In the laboratory, Cd (distorted hcp, standard enthalpy of atomisation, 298 K) shows a cohesive energy of 112 kJ/mol.
According to lab measurements, Na (atomization enthalpy at 298 K, not 0 K, 298 K) has a cohesive energy of 108 kJ/mol.
According to lab measurements, Eu (enthalpy of sublimation) has a cohesive energy of 178 kJ/mol.
According to lab measurements, Ba (molar sublimation enthalpy) has a cohesive energy of 192 kJ/mol.
According to lab measurements, Mg (sublimation enthalpy at 298 K, 298 K) has a cohesive energy of 146 kJ/mol.
According to lab measurements, Cu (atomisation enthalpy at 298 K, 298 K) has a cohesive energy of 339 kJ/mol.
According to lab measurements, Os (standard sublimation enthalpy, 298 K) has a cohesive energy of 787 kJ/mol.
In the laboratory, Pr (atomisation enthalpy at 298.15 K, 298 K) shows a cohesive energy of 356 kJ/mol.
In the laboratory, Cr (enthalpy of atomisation at 298.15 K, 298.15 K) shows a cohesive energy of 397 kJ/mol.
According to lab measurements, Ta (Im-3m, bcc, standard enthalpy of atomisation) has a cohesive energy of 782 kJ/mol.
According to lab measurements, Er (atomisation enthalpy) has a cohesive energy of 317 kJ/mol.
According to lab measurements, Pd (enthalpy of sublimation at 25 C, 298 K) has a cohesive energy of 389 kJ/mol.
In the laboratory, Rb (sublimation enthalpy at 298 K, 298 K) shows a cohesive energy of 81 kJ/mol.
In the laboratory, Pr shows a cohesive energy of 373 kJ/mol.
In the laboratory, K (bcc, heat of sublimation) shows a cohesive energy of 89 kJ/mol.
According to lab measurements, Cs (heat of atomisation) has a cohesive energy of 78 kJ/mol.
In the laboratory, Y (standard enthalpy of atomization) shows a cohesive energy of 425 kJ/mol.
In the laboratory, Nb (enthalpy of atomisation, 298 K) shows a cohesive energy of 724 kJ/mol.
In the laboratory, In (heat of sublimation at 25 C, 298 K) shows a cohesive energy of 240 kJ/mol.
In the laboratory, Ho shows a cohesive energy of 302 kJ/mol.
According to lab measurements, As (standard enthalpy of atomisation) has a cohesive energy of 302 kJ/mol.
According to lab measurements, Dy (hcp, atomization enthalpy at 298.15 K, not 0 K, 298.15 K) has a cohesive energy of 290 kJ/mol.
In the laboratory, S (heat of atomization) shows a cohesive energy of 280 kJ/mol.
According to lab measurements, K (enthalpy of atomisation at 298.15 K, 298.15 K) has a cohesive energy of 89 kJ/mol.
In the laboratory, Ni (heat of atomization at 25 C, 298 K) shows a cohesive energy of 430 kJ/mol.
In the laboratory, Pd (sublimation enthalpy at 298 K, 298 K) shows a cohesive energy of 377 kJ/mol.
In the laboratory, Ho (P63/mmc, hcp, sublimation enthalpy at 298 K, 298 K) shows a cohesive energy of 301 kJ/mol.
In the laboratory, Na (298 K) shows a cohesive energy of 109 kJ/mol.
According to lab measurements, Ce (enthalpy of formation of monatomic gas) has a cohesive energy of 419 kJ/mol.
In the laboratory, La (atomisation enthalpy) shows a cohesive energy of 431 kJ/mol.
In the laboratory, C (enthalpy of atomization at 298 K, 298 K) shows a cohesive energy of 718 kJ/mol.
According to lab measurements, Cs (energy of vaporisation to atoms, 298 K) has a cohesive energy of 79 kJ/mol.